Measured properties

Cd (mean, mostly over 0-100 C) | experimental | linear thermal expansion coefficient 31 10⁻⁶/K
Fe2TiO5 (pseudobrookite, along a) | experimental | linear thermal expansion coefficient 10.9 10⁻⁶/K
U (orthorhombic) | experimental | linear thermal expansion coefficient 14.8 10⁻⁶/K
La0.58Sr0.4Co0.2Fe0.8O3 (perovskite, oxygen-deficient (3-delta)) | experimental | linear thermal expansion coefficient 17.4 10⁻⁶/K